## SiC (19H)
Experimental results
unit cell: a = 3.079 Å, c = 47.85 Å

## Cu2(OH)3Cl (botallackite type)
Experimental results
unit cell: c = 5.726 Å

## SrSn2Se4 (orthorhombic)
Experimental results
unit cell: a = 21.892 Å, b = 21.893 Å, c = 13.547 Å

## (NH4)4P2O7
Experimental results
unit cell: a = 11.77 Å, b = 6.51 Å, c = 13.63 Å